Laboratory data

## BaThO3 (perovskite, doubled cell, doubled cubic cell from superstructure reflections)
Experimental results
unit cell: a = 8.985 Å

## Ti3Cu (L1a)
Experimental results
unit cell: a = 4.17 Å, c = 3.6 Å

## TbNi0.6Ga3.4 (I4/mmm, BaAl4 type)
Experimental results
unit cell: a = 4.204 Å, c = 9.779 Å

## Ca2(BN2)Cl (orthorhombic)
Experimental results
unit cell: a = 11.667 Å